Laboratory data

Experiments find that Cu50Zr50 (amorphous) has a Young's modulus of 85 GPa.
Experiment gives Si (film, LPCVD polysilicon, Poisson's ratio 0.25 assumed) a Young's modulus of 160 GPa.
Experiment gives CaF2 (Fm-3m, fluorite, along [100]) a Young's modulus of 144.5 GPa.
Experiment gives Mg (polycrystal, extruded, 0.12% porosity) a Young's modulus of 40.2 GPa.
Experiment gives KF (Fm-3m, polycrystal, NaCl structure, Voigt-Reuss-Hill average of single-crystal constants, 298 K) a Young's modulus of 42.58 GPa.
Experiments find that C (amorphous, film, tetrahedral amorphous carbon (ta-C)) has a Young's modulus of 750 GPa.
Experiment gives Cu0.903Zn0.097 (polycrystal) a Young's modulus of 117 GPa.
Experiment gives BN (F-43m, cubic (c-BN)) a Young's modulus of 909 GPa.